| formula | Curie temperature [K], experimental |
|---|---|
| La0.85Sr0.15MnO3 (perovskite) | 238 |
| CuFe2O4 | 728 |